Reported measurements

Measurements on SiO2 (α-cristobalite, tetragonal) yield a unit cell of a = 4.97 Å, c = 6.92 Å.
By experiment, one obtains for Fe1.84Mg0.08Mn0.08SiO4 (olivine) a unit cell of a = 4.82 Å, b = 10.47 Å, c = 6.1 Å.
Measurements on PbHfS3 (orthorhombic) yield a unit cell of b = 3.75 Å.
Measurements on C24AlBr3.3 (stage 2 graphite intercalation compound, c-axis identity period (layer repeat)) yield a unit cell of c = 13.35 Å.